Reported measurements

formula & method & cohesive energy [kJ/mol] \\
\hline
Sn (enthalpy of atomisation at 298 K, 298 K) & experiment & 302.1 \\
Y (standard enthalpy of atomisation at 298 K, 298 K) & experiment & 423 \\
Tl (hcp, standard enthalpy of atomisation, 298 K) & experiment & 182.2 \\
Fe & experiment & 406 \\
Zr (enthalpy of sublimation) & experiment & 610 \\
Ru (atomisation enthalpy at 298 K from standard-state element, 298 K) & experiment & 650.6 \\
Tb (atomisation enthalpy) & experiment & 388.7 \\
Th (standard enthalpy of atomisation) & experiment & 602 \\
Ta (bcc, atomization enthalpy at 298.15 K, not 0 K, 298.15 K) & experiment & 786.6 \\
Rb (heat of atomization) & experiment & 79.5 \\
Cu (standard atomisation enthalpy) & experiment & 338.3 \\
MgO (enthalpy of atomization at 25 C, 298 K) & experiment & 1000 \\